Experimental results

Experiment gives Cu5FeS4 (low bornite (orthorhombic)) a unit cell of a = 10.95 Å, b = 21.862 Å, c = 10.95 Å.
Experiment gives Tb6Co2Ga (Ho6Co2Ga type) a unit cell of a = 9.349 Å, b = 9.48 Å, c = 9.878 Å.